{"formula": "In0.53Ga0.47As (300 K)", "source": "experimental", "electron mass [m_e]": 0.042}
{"formula": "GeBi4Te7 (conductivity mass, strongly degenerate n-type, 298 K)", "source": "experimental", "electron mass [m_e]": 0.27}
{"formula": "TiO2 (I41/amd, anatase, approximate)", "source": "experimental", "electron mass [m_e]": 1}
{"formula": "Cd0.3Hg0.7Te", "source": "experimental", "electron mass [m_e]": 0.022}
{"formula": "CdTe (band mass, corrected for polaron coupling)", "source": "experimental", "electron mass [m_e]": 0.0909}
{"formula": "GaP (n-type, cyclotron mass, B along [111])", "source": "experimental", "electron mass [m_e]": 0.4}
{"formula": "Bi0.83Sb0.17 (6.4e+14 carriers per cm³, cyclotron mass at Fermi level, L-point ellipsoid axis, along C1)", "source": "experimental", "electron mass [m_e]": 0.004}
{"formula": "RbCl (polaron mass)", "source": "experimental", "electron mass [m_e]": 1.03}
{"formula": "InAs (F-43m, zincblende)", "source": "experimental", "electron mass [m_e]": 0.024}
{"formula": "Hg0.76Cd0.24Te (4.2 K)", "source": "experimental", "electron mass [m_e]": 0.013}
{"formula": "Si (density-of-states, including 6 valleys)", "source": "experimental", "electron mass [m_e]": 1.08}
{"formula": "InP (density-of-states, 300 K)", "source": "experimental", "electron mass [m_e]": 0.08}
{"formula": "Ge (cyclotron mass, n-type, 4 K)", "source": "experimental", "electron mass [m_e]": 0.11}
{"formula": "ZnS", "source": "experimental", "electron mass [m_e]": 0.312}
{"formula": "InSb (from low-temperature measurements)", "source": "experimental", "electron mass [m_e]": 0.0145}
{"formula": "PbTe (Fm-3m, NaCl-type, density-of-states)", "source": "experimental", "electron mass [m_e]": 0.052}
{"formula": "GaAs (F-43m, zincblende, Gamma valley, low temperature)", "source": "experimental", "electron mass [m_e]": 0.067}
{"formula": "GaAs (at Γ)", "source": "experimental", "electron mass [m_e]": 0.066}
{"formula": "GaSb (298 K)", "source": "experimental", "electron mass [m_e]": 0.04}
{"formula": "ZnSb (Pbca, orthorhombic, longitudinal)", "source": "experimental", "electron mass [m_e]": 0.175}
{"formula": "ZnSe (F-43m, zincblende, density-of-states, 300 K)", "source": "experimental", "electron mass [m_e]": 0.17}
{"formula": "La3S4 (298 K)", "source": "experimental", "electron mass [m_e]": 3.6}
{"formula": "InP", "source": "experimental", "electron mass [m_e]": 0.079}
{"formula": "TlTe (density-of-states)", "source": "experimental", "electron mass [m_e]": 0.03}